Measured properties

Researchers measured UB4 (tetragonal, 298 K) and found that its formation enthalpy is -263.6 kJ/mol. Researchers measured TiCl2 (298 K) and found that its formation enthalpy is -504.11 kJ/mol. Researchers measured Rb2SeO4 (298 K) and found that its formation enthalpy is -1114.2 kJ/mol. Researchers measured NaBF4 (orthorhombic, 298 K) and found that its formation enthalpy is -1844.7 kJ/mol. Researchers measured (NH4)2SiF6 (298 K) and found that its formation enthalpy is -2681.7 kJ/mol. Researchers measured CoSi (298 K) and found that its formation enthalpy is -95 kJ/mol. Researchers measured PbO (yellow, 298.15 K) and found that its formation enthalpy is -218.2 kJ/mol. When NaVO3 (298 K) is measured, the formation enthalpy is -1147.7 kJ/mol. Researchers measured FeCO3 (siderite, 298 K) and found that its formation enthalpy is -736.99 kJ/mol. When HfC (298 K) is measured, the formation enthalpy is -227 kJ/mol. When LiN3 (298 K) is measured, the formation enthalpy is 10.8 kJ/mol. Researchers measured CdTeO3 (amorphous) and found that its formation enthalpy is -618 kJ/mol. Researchers measured Zr3Si2 (298 K) and found that its formation enthalpy is -385 kJ/mol. When SrUO4 (β, 298 K) is measured, the formation enthalpy is -1990.8 kJ/mol. When SnSe2 (298.15 K) is measured, the formation enthalpy is -114.9 kJ/mol. Researchers measured NaAlSi3O8 (high albite, 298 K) and found that its formation enthalpy is -3911 kJ/mol. When SrF2 (298 K) is measured, the formation enthalpy is -1218 kJ/mol. Researchers measured Ag2S (alpha orthorhombic) and found that its formation enthalpy is -32.59 kJ/mol. When Cu(NH3)2(NO3)2 is measured, the formation enthalpy is -586 kJ/mol. Researchers measured As2O3 and found that its formation enthalpy is -657.41 kJ/mol. When Sb2O3 (298 K) is measured, the formation enthalpy is -699.61 kJ/mol. Researchers measured Fe2O3 (α, 298 K) and found that its formation enthalpy is -825.5 kJ/mol. Researchers measured Co(OH)2 (hexagonal, 298 K) and found that its formation enthalpy is -548.9 kJ/mol. When Sn (gray, relative to white Sn, 298 K) is measured, the formation enthalpy is -2.09 kJ/mol.